Experimental results

compound, source, band gap [eV]
AlN (approximate value), measured, 6.2
"CdIn2Se4 (α, indirect, unpolarized, absorption, 300 K)", measured, 1.51
"AgAlTe2 (I-42d, chalcopyrite)", measured, 2.35
"AlAs (indirect, valence Γ to conduction X)", measured, 2.22
Si, measured, 1.07
MgO, measured, 7.9
"GaN (P63mc, wurtzite, direct, 300 K)", measured, 3.4
"CeFe4As12 (Im-3, polycrystal, filled skutterudite, resistivity)", measured, 0.01
RuGa2 (thermal gap), measured, 0.42
"Cd3P2 (P42/nmc, tetragonal)", measured, 0.55
WO3 (indirect), measured, 2.5
"CuNb2O6 (powder, p-type, solution combustion synthesis, calcined at 600 C)", measured, 1.9
InSb, measured, 0.2
Ir4PbSe8 (monoclinic), measured, 0.76
"GaAs (below 5 K, 5 K)", measured, 1.5
"CdTe (film, vacuum-evaporated film on glass, 298 K)", measured, 1.5
"Ga0.5In0.5P (direct, disordered, lattice-matched to GaAs, spectroscopic ellipsometry, 298 K)", measured, 1.9
"Ru2Ge3 (Pbcn, orthorhombic, resistivity vs temperature)", measured, 0.52
"NiO (Fm-3m, NaCl type, approximate)", measured, 4.0
"Cs2O (n-type, approximate)", measured, 2.1
ZnSe (direct), measured, 2.71
PbSbBiS4 (orthorhombic), measured, 0.6
"ZnSe (0 K value from Varshni fit, 0 K)", measured, 2.81
"Lu2O3 (Ia-3, bixbyite)", measured, 5.5
"Sb2Te3 (approximate value, p-type)", measured, 0.3
"Ca0.78Li0.22Al0.78Si1.22N3 (Cmc21, orthorhombic)", measured, 5.08
K2Sn2S5, measured, 2.36
ZnTe (electrodeposited), measured, 2.1
CuAlTe2 (chalcopyrite), measured, 2.06
"InN (film, two-dimensional, about 1 nm or less, intercalated under graphene, scanning tunnelling spectroscopy)", measured, 2.0
"HgS (α (cinnabar, hexagonal))", measured, 2.1
GaN (300 K), measured, 3.35